Experimental results

| composition | standard entropy [cal/(mol K)], lab-measured |
|---|---|
| K2HPO4 (298 K) | 42.8 |